Values from experiment

Q: What melting point has been measured for Rb3CoCl5?
A: 506 °C.

Task: give the experimental result for Ho2GeB20O35.
Answer: melting point 1184 °C

Q: What melting point has been measured for Al2Fe?
A: 1170 °C.

Q: What melting point has been measured for IrNb (L1_0)?
A: 1900 °C.

Task: give the experimental result for Mg2Al4Si5O18 (ceramic, cordierite).
Answer: melting point 1450 °C

Q: What melting point has been measured for TaC?
A: 3780 °C.

Task: give the experimental result for LiTl.
Answer: melting point 508 °C

Q: What melting point has been measured for CeSi2 (tetragonal)?
A: 1620 °C.